[experimental] Pb0.98Ca0.02ZrO3 (ceramic, orthorhombic perovskite, approximate value): static permittivity = 99